Values from experiment

According to lab measurements, LiAlPO4F (P-1, amblygonite, specific gravity) has a density of 3 g/cm³. In the laboratory, SiC (P63mc, 2H) shows a density of 3.2 g/cm³. According to lab measurements, Li (Im-3m, bcc, 293 K) has a density of 0.53 g/cm³. In the laboratory, ThB66 (cubic, theoretical (X-ray) density) shows a density of 2.9 g/cm³. In the laboratory, Ga2O3 (C2/m, β) shows a density of 5.9 g/cm³. In the laboratory, SrZrO3 shows a density of 5.5 g/cm³. In the laboratory, Ca5(PO4)3OH (hydroxyapatite) shows a density of 3.1 g/cm³. In the laboratory, Au (commercially pure, 298 K) shows a density of 19 g/cm³.